formula	activation energy of diffusion (experimental) [eV]
Si (self-diffusion, for Si, 1320 to 1660 K)	5.02
Fe (Fm-3m, fcc, for Mn)	2.9271
Fe (Fm-3m, austenite, for C)	1.4324
CdTe (p-type, below 923 K, for O)	1.27
Ge (component via neutral Ge vacancies, ion-implanted As, for As, 723 to 823 K)	3.4
Zn (dilute, for Hg, in the basal plane, 533 to 685 K)	0.87
Li4Zn(SO4)3 (non-cubic high-temperature phase, for Li)	0.19
Si (effective diffusivity of interstitial, kick-out mechanism, highly dislocated Si, for Au, 1223 to 1563 K)	1.7
Zr (β, for C, 1373 to 2073 K)	1.4744
Si (outdiffusion, for Fe, 373 to 773 K)	0.58
Fe2O3 (hematite, in oxygen, for Fe, 1273 to 1490 K)	4.8568
Si (mean of several published measurements, for Si)	4.65
BaF2 (Fm-3m, fluorite, intrinsic, for F)	1.35
NiAl (β, for In, 1273 to 1673 K)	2.515
Fe (α, bcc, for Fe)	2.5906
Pd (dilute alpha-phase Pd-D, mean of five measurements, for D)	0.22304